composition, source, static permittivity
"Pb0.85Ca0.15ZrO3 (ceramic, orthorhombic perovskite, approximate value)", measured, 79
"BaTiO3 (ceramic, poled, constant stress, along poling axis, 298 K)", measured, 1900
"Si (Fd-3m, diamond)", measured, 11.4
"SrSO4 (celestine, at 75 cm wavelength, along c)", measured, 8.3
"SiO2 (quartz, low frequency)", measured, 4.3
"LiGaO2 (eps33, unclamped, along Z)", measured, 8.78
"WO3 (amorphous, film, anodic oxide film)", measured, 42
"KCl (Fm-3m, NaCl structure)", measured, 4.68
"Sr0.6Ca2.4Ti2O7 (ceramic, at microwave frequency)", measured, 60
NaCl (low temperature), measured, 5.45
"SiC (F-43m, 3C, 300 K)", measured, 9.52
"PbZr0.6Ti0.4O3 (film, perovskite, sputtered film)", measured, 751
"CaZrO3 (ceramic, microwave/millimetre-wave frequency)", measured, 30
"NiFe2O4 (Fd-3m, polycrystal, inverse spinel, 298 K)", measured, 21
"MgO (ceramic, at MHz frequency)", measured, 8.9
"Ba3.9Sm9.4Ti18O54 (ceramic, microwave frequency, sintered without hot pressing)", measured, 72
"Al0.97Sc0.03N (film, at about 2 GHz, c-axis textured film, along c)", measured, 10.95
"SiO2 (quartz, radio frequency, natural, Naegi, along c)", measured, 4.27
"AlN (film, approximate value)", measured, 10
"LiNbO3 (at 100 kHz, in the basal plane, 298 K)", measured, 82
"Pb(Zr0.52Ti0.48)O3 (ceramic, approximate typical value)", measured, 1000
Al2O3, measured, 9.5
"SiO2 (alpha quartz, along c, 293 K)", measured, 4.6
"Ba3La3Ti5Ta5O30 (ceramic, at microwave frequency)", measured, 126.6